Laboratory data

[measured] FeCr2O4 (chromite, spinel, 298 K): density = 5.09 g/cm³
[measured] MgB4O5(OH)4(H2O)7 (hungchaoite): density = 1.71 g/cm³
[measured] Ba5Al7Si11N25 (orthorhombic, calculated from X-ray cell): density = 4.226 g/cm³
[measured] NdFe10Mo2 (I4/mmm, ThMn12 type, theoretical density from lattice constants): density = 8.3607 g/cm³
[measured] Ga: density = 6 g/cm³
[measured] Cu3BiS3 (P212121, wittichenite, calculated from X-ray cell): density = 6.19 g/cm³
[measured] CdPb2TeO6 (monoclinic, calculated from X-ray cell): density = 8.932 g/cm³
[measured] CuSO4(H2O)5 (chalcanthite): density = 2.23 g/cm³